Task: give the experimental result for MnCoSi (Pnma, TiNiSi type, approximate, for Co).
Answer: ordered moment 0.6 μB